Values from experiment

formula, source, unit cell
Pr(OH)MoO4 (monoclinic), lab-measured, "a = 5.37 Å, b = 12.57 Å, c = 6.85 Å"
"Nb3Si (P42/n, Ti3P type)", lab-measured, "a = 10.224 Å, c = 5.189 Å"